According to lab measurements, Cu2FeSnS4 (I-42m, at 400 nm, stannite, R1, lower of two polarised values, natural mineral) has a reflectance of 18 %.
According to lab measurements, ZnS (F-43m, at 600 nm, sphalerite) has a reflectance of 16 %.
According to lab measurements, Ir (film, at 198 nm, opaque film evaporated on glass at 573 K, 298 K) has a reflectance of 51 %.
According to lab measurements, CaTiSiO5 (at 600 nm, titanite, mean, unpolarised light, polished section) has a reflectance of 10 %.
In the laboratory, MnS (alabandite, rounded value) shows a reflectance of 25 %.
In the laboratory, CuS (covellite, white light (3050 K source), relative to pyrite 54.5%, mean over orientations, 298 K) shows a reflectance of 14 %.
In the laboratory, Sn (film, at 546.1 nm, evaporated film, 42-200 nm thick) shows a reflectance of 70 %.
According to lab measurements, Ge (amorphous, at 1060 nm, typical value, varies with preparation, 298 K) has a reflectance of 42 %.
According to lab measurements, InAs (at 10000 nm) has a reflectance of 30 %.
According to lab measurements, MnS (at 590 nm, mean reflectance) has a reflectance of 21 %.
According to lab measurements, K (at 589 nm) has a reflectance of 91 %.
According to lab measurements, PdHg (P4/mmm, at 700 nm, potarite) has a reflectance of 67 %.
According to lab measurements, UO2 (at 458 nm, 3000 K) has a reflectance of 17 %.
According to lab measurements, TiO2 (visible light) has a reflectance of 20 %.
In the laboratory, MgAl2O4 (at 589 nm, spinel, natural mineral) shows a reflectance of 6.8 %.
According to lab measurements, Ir (at 1600 nm) has a reflectance of 93 %.
In the laboratory, FeS2 (Pa-3, pyrite) shows a reflectance of 54 %.
In the laboratory, Ga (at 436 nm, orthorhombic) shows a reflectance of 76 %.
According to lab measurements, Fe3O4 (Fd-3m, at 470 nm, magnetite) has a reflectance of 20 %.
According to lab measurements, Mn0.894Fe0.106S (Fm-3m, at 546 nm, alabandite) has a reflectance of 26 %.
In the laboratory, NiS (at 546 nm, millerite, in the basal plane) shows a reflectance of 52 %.
In the laboratory, Cu7Te5 (at 580 nm, rickardite, R1 polarisation) shows a reflectance of 20 %.
According to lab measurements, Ag (at 10000 nm) has a reflectance of 99 %.
In the laboratory, Ag (at 600 nm) shows a reflectance of 92 %.
According to lab measurements, Cu (film, at 500 nm, evaporated film) has a reflectance of 60 %.
In the laboratory, Fe1.5Cr0.2 (Pm-3m, at 640 nm, chromferide) shows a reflectance of 59 %.
In the laboratory, Al (at 4000 nm) shows a reflectance of 98 %.
In the laboratory, Ni2FeAs2 (at 700 nm, oregonite) shows a reflectance of 57 %.
In the laboratory, Cu2O (Pn-3m, at 470 nm, cuprite) shows a reflectance of 31 %.
In the laboratory, NaCrS2 (R-3m, at 400 nm, caswellsilverite, R1 of anisotropic grain, polarised light) shows a reflectance of 27 %.
According to lab measurements, Al (film, at 590.4 nm, evaporated in ultrahigh vacuum, unoxidized, composite data, 298 K) has a reflectance of 92 %.
In the laboratory, GaSb (at 826.6 nm, 300 K) shows a reflectance of 40 %.